composition & method & unit cell \\
\hline
Ca8La2(SiO4)2(PO4)4F2 (P63/m, apatite) & experiment & a = 9.503 Å, c = 6.981 Å \\
TiOCl (bulk) & experiment & a = 3.786 Å, b = 3.361 Å, c = 8.045 Å \\
Cu2MnGeS4 (orthorhombic) & experiment & a = 7.635 Å \\
Li0.5Al2.5O4 (spinel, 1:3 Li-Al octahedral order) & experiment & a = 7.901 Å \\
PuZn2 (Fd-3m, Cu2Mg type, Zn-rich limit) & experiment & a = 7.747 Å \\
Ti2AlC (P63/mmc, Cr2AlC type) & experiment & a = 3.04 Å \\
Ag2CdGeS4 (orthorhombic, Pmn2_1) & experiment & b = 6.868 Å \\
La0.6Sr0.4MnO3 (film, tetragonal perovskite, 100 nm epitaxial film strained on SrTiO3 (001)) & experiment & a = 3.905 Å \\
GdF3 (orthorhombic YF3 type) & experiment & a = 6.57 Å, b = 6.984 Å, c = 4.393 Å \\
InNdS3 (orthorhombic) & experiment & a = 11.78 Å, b = 20.96 Å, c = 3.92 Å \\
I2 (orthorhombic) & experiment & a = 7.14 Å, b = 4.67 Å \\
Cr5S8 (monoclinic) & experiment & a = 11.783 Å, b = 6.786 Å, c = 11.063 Å \\